Values from experiment

Measurements on Si (two-point reading of Arrhenius plot, for Ge, 1250 to 1667 K) yield an activation energy of diffusion of 5.1 eV. By experiment, one obtains for Ti (α, for O, 1028 to 1143 K) an activation energy of diffusion of 2.2549 eV.